Reported measurements

VO2 (298 K) by measurement -> formation enthalpy -715.94 kJ/mol